Measured properties

## Pd2MnSb (Fm-3m, L2_1 Heusler)
Measured results
saturation moment per atom: 1.1 μB

## Ni2MnSn (Fm-3m, Heusler)
Measured results
saturation moment per atom: 0.922 μB

## Na2NiAlF7 (spontaneous moment, extrapolated to 0 K)
Measured results
saturation moment per atom: 0.0136 μB

## Cu2MnIn (L21, spontaneous magnetisation at 4.2 or 5 K)
Measured results
saturation moment per atom: 0.988 μB

## Sc2FeRu1.2Ir3.8B2 (at 5 T, 4 K)
Measured results
saturation moment per atom: 0.219 μB

## PdPtF6 (4.2 K)
Measured results
saturation moment per atom: 0.212 μB

## BaNiFe17O27 (W-type hexaferrite, 0 K)
Measured results
saturation moment per atom: 0.485 μB

## Li0.5FeCr1.5O4 (spinel, 0 K)
Measured results
saturation moment per atom: 0.0786 μB

## Mn3O4 (spinel, 4 K)
Measured results
saturation moment per atom: 0.264 μB

## Co2TiSn (Fm-3m, full Heusler)
Measured results
saturation moment per atom: 0.49 μB

## CoS2 (Pa-3, pyrite, given as unpaired electrons per Co)
Measured results
saturation moment per atom: 0.27 μB

## Fe3Si (Fm-3m, film, D0_3, grown at 200 C, 300 K)
Measured results
saturation moment per atom: 0.975 μB

## Fe1.3Sn (P63/mmc, NiAs type (B8), extrapolated to 0 K, 0 K)
Measured results
saturation moment per atom: 1.02 μB

## Co2MnGa0.4Ge0.6 (low temperature compared to Tc)
Measured results
saturation moment per atom: 1.15 μB

## Co0.894Cr0.106
Measured results
saturation moment per atom: 1.07 μB

## Cd0.8In0.2V0.2Cr1.8S4 (Fd-3m, spinel)
Measured results
saturation moment per atom: 0.52 μB